| formula | density [g/cm³], experimental |
|---|---|
| Sn (body-centered tetragonal, 293 K) | 7.3 |